Measured properties

formula	work function (measured) [eV]
K (average of literature values)	2.22
Ag	4.65
Ta (Richardson constant, A0 = 37.2 A/cm2K2)	4.1
InAs (2e+17 carriers per cm³, 4 K)	4.5
V2O5 (film)	7
TbB12 (compact sample, effective value at 1900 K, 1900 K)	4.5
W	4.65
Nb (approximate, surface state affects value)	3.99
Fe	4.71
Re (from Richardson plot, 1700 to 2150 K)	4.72
GaAs (heavily doped p-type, approximate)	4.7
Bi	4.32
NdB6	3.3
Cu (Fm-3m, fcc)	4.51
Cd (approximate)	4.04
Ag	4.25
SrS (effective work function, 1113 to 1313 K)	2.54
K (approximate, surface-state dependent)	2.25
Ta (Richardson plot value, temperature dependence neglected)	4.19
NbB2 (probably effective work function)	3.65
VB2	3.95
Ni	5.2
SrO	2
C (graphite, approximate value)	4.6